According to lab measurements, Si (Fd-3m, at 1200 nm, diamond) has a refractive index of 3.5.

In the laboratory, Ge2Sb2Te5 (amorphous, film, at 405 nm, 298 K) shows a refractive index of 2.6.

In the laboratory, CsH2AsO4 (at 550 nm, in the basal plane) shows a refractive index of 1.572.

In the laboratory, (NH4)2Ca(SO4)2(H2O) (at 589 nm, koktaite, greatest principal value) shows a refractive index of 1.529.

In the laboratory, KBr (infrared window material) shows a refractive index of 1.54.

In the laboratory, ZrO2 (film, deposited at 0.0065 Pa on 30 C substrate, low packing density) shows a refractive index of 1.84.

In the laboratory, Ag3AsS3 (at 589 nm, proustite, least principal value) shows a refractive index of 2.792.

In the laboratory, SnO2 (P42/mnm, at 578 nm, cassiterite, along c, 289 K) shows a refractive index of 2.098.